[lab-measured] ZrW2O8 (P213, α, to orthorhombic γ phase (P2_12_12_1)): transition pressure = 0.21 GPa
[lab-measured] UBi (Fm-3m, NaCl type, to CsCl type, 298 K): transition pressure = 5 GPa
[lab-measured] SiC (6H, to sixfold-coordinated rock-salt structure, under shock): transition pressure = 105 GPa
[lab-measured] Se (Se-V, to Se-VI (bcc)): transition pressure = 140 GPa
[lab-measured] TlS (R-3m, polycrystal, α-NaFeO2 type (TlS II), to distorted α-NaFeO2 type (TlS III), on compression; reverse at 5.5 GPa, 298 K): transition pressure = 10 GPa
[lab-measured] Tm2O3 (Ia-3, cubic C-type, to monoclinic B-type, 298 K): transition pressure = 7 GPa
[lab-measured] GaAs (amorphous, to orthorhombic GaAs(III), approximate, on recompression of pressure-amorphized sample): transition pressure = 27 GPa
[lab-measured] NaH (Fm-3m, NaCl (B1), to CsCl (B2) structure): transition pressure = 29.3 GPa
[lab-measured] Ba (I, to phase II): transition pressure = 5.3 GPa
[lab-measured] CaCO3 (CaCO3-II, to CaCO3-IIIb, 298 K): transition pressure = 2 GPa
[lab-measured] Al2O3 (R-3c, corundum, to Rh2O3(II) structure, approximate, 1000 K): transition pressure = 100 GPa
[lab-measured] CeO2 (Fm-3m, fluorite, to cotunnite PbCl2-type, approximate onset, sluggish, complete near 50 GPa): transition pressure = 30 GPa